{"formula": "GdIn3 (Pm-3m, AuCu3 type)", "source": "measured", "Néel temperature [K]": 45}
{"formula": "DyNiGe (Pnma, TiNiSi type)", "source": "measured", "Néel temperature [K]": 4.7}
{"formula": "PrB6 (approximate value)", "source": "measured", "Néel temperature [K]": 7}
{"formula": "Pr0.65Ca0.35MnO3 (approximate; charge-ordered below about 200 K)", "source": "measured", "Néel temperature [K]": 140}
{"formula": "Nd3Ga5O12 (Ia-3d, garnet)", "source": "measured", "Néel temperature [K]": 0.52}
{"formula": "CeRh2Si2 (zero pressure)", "source": "measured", "Néel temperature [K]": 36}
{"formula": "Ho3Ga5O12 (garnet)", "source": "measured", "Néel temperature [K]": 0.19}
{"formula": "UCr2Si2 (I4/mmm, ThCr2Si2 type)", "source": "measured", "Néel temperature [K]": 30}
{"formula": "Tb2Fe3Si5 (P4/mnc, Sc2Fe3Si5 type)", "source": "measured", "Néel temperature [K]": 10}
{"formula": "FeOOH (Pnma, goethite, highly crystalline sample)", "source": "measured", "Néel temperature [K]": 387}
{"formula": "CsMnI3 (upper of two transitions)", "source": "measured", "Néel temperature [K]": 11}
{"formula": "EuSe", "source": "measured", "Néel temperature [K]": 4.7}